Measured properties

formula, source, Young's modulus [GPa]
"H2O (P63/mmc, polycrystal, ice Ih, adiabatic, 260 K)", measured, 9.5
"SiO2 (film, CMOS intermetal oxide film)", measured, 65
"C (Fd-3m, diamond, diamond indenter)", measured, 1141
"Al2O3 (R-3c, α)", measured, 363
"Si ((001) face, wafer, linear fit extrapolated to zero depth)", measured, 166.6
"Zn (hexagonal, 298 K)", measured, 94
"Ga2O3 (C2/m, β, Voigt average from measured single-crystal stiffnesses)", measured, 228
"TiN (polycrystal, 298 K)", measured, 500
"Al5.1Li3Cu (quasicrystal, 298 K)", measured, 87
"Al2O3 (ceramic, approximate value, 298 K)", measured, 360
"Si ((100) face, undoped, indentation modulus, 50 nm depth)", measured, 165
"KCl (Fm-3m, sylvite, along [110])", measured, 20.5
"Al (from cubic elastic compliance, 1/s11, along [100])", measured, 62.5
"Zr (polycrystal, made from sponge Zr)", measured, 88
SiC (nominal composite matrix value), measured, 450
"SiC (α, whisker, along its axis)", measured, 482